Experimental results

[measured] CdS (in the basal plane): static permittivity = 8.4
[measured] Ba3MgTa2O9 (ceramic, at microwave frequency): static permittivity = 24.2
[measured] NaF (Fm-3m, NaCl structure, 350 K): static permittivity = 5.22
[measured] SiO2 (quartz, static, along c): static permittivity = 4.46
[measured] InP (Fe-doped): static permittivity = 12.6
[measured] TiO2 (P42/mnm, rutile, at 10 MHz, in the basal plane, 298 K): static permittivity = 85.8
[measured] BaCoF4 (at 100 MHz, along a, 298 K): static permittivity = 10
[measured] Ba2Ti8.95La0.025Ta0.025O20 (ceramic, microwave): static permittivity = 36
[measured] SiO2 (typical rounded value for silica): static permittivity = 4
[measured] CaCO3 (component 11, at 94 GHz, 298 K): static permittivity = 8.67
[measured] MgWO4 (ceramic, at microwave frequency, sintered at 1150 C): static permittivity = 13.1
[measured] Ba3.9Sm9.4Ti18O54 (ceramic, microwave frequency): static permittivity = 79
[measured] SiO2 (amorphous, film, wet-oxygen thermal oxide, at 1 MHz): static permittivity = 3.82
[measured] CaF2 (at audio frequency): static permittivity = 6.85
[measured] TiO2 (ceramic, approximate): static permittivity = 110
[measured] Al2O3 (sapphire, microwave, typical value, along c, 77 K): static permittivity = 11.6
[measured] Ba4Nd8.3333HoTi18O54 (ceramic, at microwave frequency): static permittivity = 79.3
[measured] RbCl (at 5 K or lower, 5 K): static permittivity = 4.53
[measured] CdS (P63mc, wurtzite, along c): static permittivity = 8.64
[measured] BeO (ceramic, 99.5% BeO, at 1 kHz and 1 MHz, 298 K): static permittivity = 6.7
[measured] Si (approximate, microwave substrate): static permittivity = 12
[measured] Ba2Zn2Fe12O22 (Y-type hexaferrite (Zn2Y), along c): static permittivity = 18
[measured] CuCl (F-43m, zincblende, constant strain): static permittivity = 7.7
[measured] Mg2SiO4 (ceramic, forsterite, at 1 MHz): static permittivity = 6.5